Experimental results

[measured] Ag (at 640 nm): extinction coefficient = 4.432
[measured] Ni (at 10000 nm, 300 K): extinction coefficient = 38.5